Values from experiment

compound, source, ionisation energy [eV]
"Se (amorphous, photoemission threshold)", measured, 5.7
CdTe, measured, 5.8
"FeSi2 (Cmce, film, β, n-type epitaxial film)", measured, 4.7
InP, measured, 5.8
"Cu2O (film, anodic passive layer on Cu, photoemission threshold)", measured, 5
Si, measured, 5.2
BiSeI (approximate; BiOI contamination observed on sample surface), measured, 6.3
ZnTe (photothreshold), measured, 5.8
"GaAs (film, (001) face, 4x6 reconstruction)", measured, 5.7
"MgO (film, (001) face, approximate value)", measured, 6.5
Rb2Te (photoemission threshold), measured, 3.7
Si, measured, 5.1
"GaAs ((100) face, 8x2 reconstructed surface)", measured, 5.2
AgCl, measured, 6